Measured properties

[measured] Cu2O (film, 2p3/2, underlying layer after sputtering, device annealed at 673 K, for Cu): core-level binding energy = 932.6 eV